{"formula": "Fe2P", "source": "measured", "density [g/cm³]": 6.77}
{"formula": "ThS (face-centred cubic)", "source": "measured", "density [g/cm³]": 9.56}
{"formula": "Th(SO4)2(H2O)8 (298 K)", "source": "measured", "density [g/cm³]": 2.8}
{"formula": "Mn(OH)2 (hexagonal, 298 K)", "source": "measured", "density [g/cm³]": 3.26}
{"formula": "Ca (Fm-3m, ccp, 291 K)", "source": "measured", "density [g/cm³]": 1.507}
{"formula": "Ce2O3 (cubic, 298 K)", "source": "measured", "density [g/cm³]": 6.2}
{"formula": "MgFe2O4", "source": "measured", "density [g/cm³]": 4.506}
{"formula": "Al2Te3 (defect wurtzite)", "source": "measured", "density [g/cm³]": 4.5}
{"formula": "KAlSiO4 (kalsilite)", "source": "measured", "density [g/cm³]": 2.61}
{"formula": "Fe0.717Al0.283 (16 wt% Al, Alperm)", "source": "measured", "density [g/cm³]": 6.5}
{"formula": "Li3PO4", "source": "measured", "density [g/cm³]": 2.45}
{"formula": "CuCl (F-43m, sphalerite, 298 K)", "source": "measured", "density [g/cm³]": 4.139}
{"formula": "VN (Fm-3m, B1)", "source": "measured", "density [g/cm³]": 6.13}
{"formula": "CoAsS (cobaltite, natural mineral)", "source": "measured", "density [g/cm³]": 6.33}
{"formula": "U(PO4)(OH)(H2O)2.5 (vyacheslavite)", "source": "measured", "density [g/cm³]": 5.01}
{"formula": "SiC (α)", "source": "measured", "density [g/cm³]": 3.214}
{"formula": "WI2", "source": "measured", "density [g/cm³]": 6.8}
{"formula": "Yb (Im-3m, γ, bcc, phase stabilised by impurities, 1036 K)", "source": "measured", "density [g/cm³]": 6.57}
{"formula": "CaMnSb2 (Pnma, SrZnSb2 type, X-ray density)", "source": "measured", "density [g/cm³]": 5.43}
{"formula": "Mo2B (tetragonal, theoretical density)", "source": "measured", "density [g/cm³]": 9.31}
{"formula": "Ta2O5 (β, orthorhombic)", "source": "measured", "density [g/cm³]": 8.18}
{"formula": "(NH4NO3)2(NH4)2SO4", "source": "measured", "density [g/cm³]": 1.68}
{"formula": "Na8Si46 (Pm-3n, powder, type I clathrate, directly measured density)", "source": "measured", "density [g/cm³]": 2.27}
{"formula": "Cu2NiTiO4 (R-3m, CuFeO2 type)", "source": "measured", "density [g/cm³]": 5.48}
{"formula": "CsInSnSe4 (orthorhombic)", "source": "measured", "density [g/cm³]": 4.828}
{"formula": "Zr (hexagonal, 298 K)", "source": "measured", "density [g/cm³]": 6.51}
{"formula": "CdTb2S4 (I-43d, Th3P4 type, calculated from lattice parameter)", "source": "measured", "density [g/cm³]": 5.89}
{"formula": "Al2SiO4F2 (Pnma, topaz, natural mineral, some OH replacing F)", "source": "measured", "density [g/cm³]": 3.5}
{"formula": "In (fct, 293 K)", "source": "measured", "density [g/cm³]": 7.29}
{"formula": "ZrSiO4 (zircon, high zircon, natural gem)", "source": "measured", "density [g/cm³]": 4.7}
{"formula": "BaY2F8 (monoclinic)", "source": "measured", "density [g/cm³]": 4.97}
{"formula": "Dy2O3", "source": "measured", "density [g/cm³]": 8.15}